{"formula": "Ag0.9255Sn0.0745 (polycrystal, for Ag, 973 to 1123 K)", "source": "measured", "diffusion prefactor D0 [cm²/s]": 0.16}
{"formula": "Pb (for Tl, 480 to 600 K)", "source": "measured", "diffusion prefactor D0 [cm²/s]": 0.5}
{"formula": "InSb (for Ag)", "source": "measured", "diffusion prefactor D0 [cm²/s]": 1e-07}
{"formula": "NaCl (for Na, 823 to 993 K)", "source": "measured", "diffusion prefactor D0 [cm²/s]": 3.1}
{"formula": "CuZn (β, ordered, 45.65-48.1 at.% Zn, curved Arrhenius plot, linear approximation, for Cu, 653 to 723 K)", "source": "measured", "diffusion prefactor D0 [cm²/s]": 180}
{"formula": "Zr (polycrystal, β, for Rb, 1153 to 1303 K)", "source": "measured", "diffusion prefactor D0 [cm²/s]": 0.00088}
{"formula": "SiO2 (amorphous, vitreous silica, for He, 297 to 573 K)", "source": "measured", "diffusion prefactor D0 [cm²/s]": 0.000304}
{"formula": "Cu0.52Zn0.48 (for Sb, 624 to 867 K)", "source": "measured", "diffusion prefactor D0 [cm²/s]": 0.08}
{"formula": "Fe0.092V0.908 (polycrystal, 90 wt% V, for V, 1233 to 1466 K)", "source": "measured", "diffusion prefactor D0 [cm²/s]": 164}
{"formula": "Fe (fcc, for Fe)", "source": "measured", "diffusion prefactor D0 [cm²/s]": 0.22}
{"formula": "InP (for Cd)", "source": "measured", "diffusion prefactor D0 [cm²/s]": 1.8}
{"formula": "Co (for Co)", "source": "measured", "diffusion prefactor D0 [cm²/s]": 0.37}
{"formula": "Ni (for H, 220 to 330 K)", "source": "measured", "diffusion prefactor D0 [cm²/s]": 0.0019}
{"formula": "Ag0.515Mg0.485 (Pm-3m, B2, for Ag, 773 to 973 K)", "source": "measured", "diffusion prefactor D0 [cm²/s]": 0.36}
{"formula": "Si (for Na, 1073 to 1373 K)", "source": "measured", "diffusion prefactor D0 [cm²/s]": 0.00165}
{"formula": "InSb (for Zn)", "source": "measured", "diffusion prefactor D0 [cm²/s]": 1600000}
{"formula": "Ag2Hg3 (volume diffusion, for Hg, 323 to 375 K)", "source": "measured", "diffusion prefactor D0 [cm²/s]": 0.00012}
{"formula": "PbS (self-diffusion, undoped, S-excess composition (1e18 cm-3 excess S), for S, 773 to 1023 K)", "source": "measured", "diffusion prefactor D0 [cm²/s]": 4.56e-05}
{"formula": "Pr (β, for Pr, 1073 to 1173 K)", "source": "measured", "diffusion prefactor D0 [cm²/s]": 0.087}
{"formula": "Sb (rhombohedral, self-diffusion, for Sb, in the basal plane)", "source": "measured", "diffusion prefactor D0 [cm²/s]": 0.1}
{"formula": "CsI (for In, 667 to 833 K)", "source": "measured", "diffusion prefactor D0 [cm²/s]": 9}
{"formula": "Cr (Im-3m, bcc, lattice self-diffusion, for Cr)", "source": "measured", "diffusion prefactor D0 [cm²/s]": 970}
{"formula": "Ag (for Ag, 1073 to 1173 K)", "source": "measured", "diffusion prefactor D0 [cm²/s]": 1.8}
{"formula": "KAlSi3O8 (orthoclase, for Rb, 773 to 1073 K)", "source": "measured", "diffusion prefactor D0 [cm²/s]": 38}